formula & method & Néel temperature [K] \\
\hline
DyVO3 (distorted perovskite, V sublattice) & experiment & 112 \\
FeGe (C2/m, monoclinic (CoGe type)) & experiment & 342 \\
MnSn2 & experiment & 324 \\
Fe0.10Mn0.90HoO3 & experiment & 40 \\